Laboratory data

composition, source, unit cell
Rb2(VO)P2O7, measured, "a = 7.101 Å, b = 9.174 Å, c = 12.801 Å"
PdSi (MnP type), measured, "a = 6.133 Å, b = 5.599 Å, c = 3.381 Å"
"ThCoGa (P-62m, Fe2P type, along a)", measured, a = 7.048 Å
ErSnTe2 (orthorhombic), measured, "a = 4.67 Å, b = 9.4 Å, c = 11.13 Å"
ThGe (cubic), measured, a = 6.033 Å
NbSn2 (orthorhombic), measured, "a = 9.852 Å, b = 5.645 Å, c = 19.126 Å"
"ZrV1.5Mo0.5O7.25 (Pa-3, cubic)", measured, a = 8.897 Å
"Na2Mg4Al30O50 (β'''-alumina, idealised composition)", measured, "a = 5.62 Å, c = 31.8 Å"
"SmOs4P12 (Im-3, filled skutterudite)", measured, a = 8.075 Å
TmBr3(H2O)6 (monoclinic), measured, "a = 9.92 Å, b = 6.698 Å, c = 8.056 Å"
"PrOs4Sb12 (Im-3, filled skutterudite)", measured, a = 9.302 Å
"GdCrO3 (perovskite, cubic or pseudocubic cell)", measured, a = 3.795 Å